{"formula": "Bi0.9Dy0.1FeO3 (ceramic, rhombohedral perovskite, X-ray density, nominal composition)", "source": "measured", "density [g/cm³]": 8.3}
{"formula": "BeB6 (theoretical density)", "source": "measured", "density [g/cm³]": 2.3}